Measured properties

Q: What unit cell has been measured for SrFeO3 (perovskite, cubic or pseudocubic perovskite cell; oxygen content given as 3-x)?
A: a = 3.87 Å.

Q: What unit cell has been measured for Fe (Im-3m, bcc (δ), high-temperature phase stable above 1667 K)?
A: a = 2.932 Å.

Q: What unit cell has been measured for Ho7PtI12 (R-3, 293 K)?
A: a = 15.41 Å, c = 10.783 Å.

Task: give the experimental result for DyNiIn (P-62m, Fe2P type).
Answer: unit cell a = 7.462 Å, c = 3.718 Å

Q: What unit cell has been measured for Al2O3 (delta, tetragonal)?
A: a = 7.967 Å, c = 23.47 Å.

Q: What unit cell has been measured for CsTlF4?
A: a = 8.405 Å, b = 8.484 Å, c = 6.566 Å.

Q: What unit cell has been measured for Be3Al2Si6O18 (P6/mcc, beryl, 298 K)?
A: a = 9.215 Å, c = 9.19 Å.

Task: give the experimental result for N2 (P213, low-temperature cubic).
Answer: unit cell a = 5.67 Å

Task: give the experimental result for Ag(NH4)2Co(NO2)6 (Fm-3, K3Co(NO2)6 type).
Answer: unit cell a = 10.33 Å

Task: give the experimental result for Tl2Ba2CuO6 (orthorhombic, oxygen content 6+delta).
Answer: unit cell a = 5.473 Å, b = 5.483 Å, c = 23.277 Å

Task: give the experimental result for WO3 (triclinic, phase stable from -40 to 17 C).
Answer: unit cell a = 7.3 Å, b = 7.52 Å, c = 7.69 Å

Q: What unit cell has been measured for KMg3AlSi3O10(OH)2 (phlogopite)?
A: a = 5.322 Å, b = 9.206 Å, c = 10.24 Å.